CeRu3Si2 is a metal, with no band gap. Zr2Si is a metallic conductor, and has no band gap.